[experimental] NaI (squared refractive index extrapolated from visible to infinite wavelength): electronic permittivity = 2.96
[experimental] InSe (in the basal plane): electronic permittivity = 6.2
[experimental] LiCl (square of refractive index): electronic permittivity = 2.79
[experimental] RbCl (square of refractive index): electronic permittivity = 2.18
[experimental] ZnO (along c): electronic permittivity = 3.78
[experimental] InP (F-43m, zincblende): electronic permittivity = 9.55
[experimental] Ga2O3 (R-3c, α, corundum): electronic permittivity = 3.69
[experimental] NaCl (Fm-3m, NaCl type): electronic permittivity = 2.25